Experimental results

Researchers measured Ca2SiO4 (β (larnite), 298 K) and found that its formation enthalpy is -2307 kJ/mol.

When CuSO4(H2O) (monoclinic, 298 K) is measured, the formation enthalpy is -1083 kJ/mol.

Researchers measured Ti2O3 (s-A (low-temperature), 298 K) and found that its formation enthalpy is -1520.8 kJ/mol.

When CeS (298 K) is measured, the formation enthalpy is -459.4 kJ/mol.

When CaMg(CO3)2 (R-3, dolomite, 298 K) is measured, the formation enthalpy is -2326.3 kJ/mol.

Researchers measured Ag7AsSe6 (298 K) and found that its formation enthalpy is -199.5 kJ/mol.

Researchers measured Th3N4 (298 K) and found that its formation enthalpy is -1315 kJ/mol.

When GdI3 (hexagonal) is measured, the formation enthalpy is -618 kJ/mol.